Researchers measured Au4Al (cubic) and found that its unit cell is a = 6.92 Å.
Researchers measured LaPO4 (CePO4 type (hexagonal)) and found that its unit cell is a = 7.1 Å, c = 6.48 Å.